Reported measurements

compound & method & density [g/cm³] \\
\hline
Si (amorphous) & experiment & 2.25 \\